Measured properties

By experiment, one obtains for PuSi2 a density of 9.1 g/cm³.